Measured properties

As measured, NbF5 is found to have a melting point of 350.7 K.
La2O3 (X-type cubic, recommended value) was studied experimentally, and its melting point equals 2578 K.
Mg2Pb was studied experimentally, and its melting point equals 822 K.
CuFeS2 was studied experimentally, and its melting point equals 1150 K.
Li3AlF6 (epsilon) was studied experimentally, and its melting point equals 1057 K.
As measured, Na2TiO3 (β) is found to have a melting point of 1303 K.
FeSi2 was studied experimentally, and its melting point equals 1490 K.
Cd2P2O7 (congruent) was studied experimentally, and its melting point equals 1393 K.
As measured, MoB (β, orthorhombic, congruent) is found to have a melting point of 2872 K.
Na2SO4 was studied experimentally, and its melting point equals 1158 K.
BaNaP3O9 was studied experimentally, and its melting point equals 939 K.
As measured, Sn (freezing point, IPTS-68 assigned value) is found to have a melting point of 505.12 K.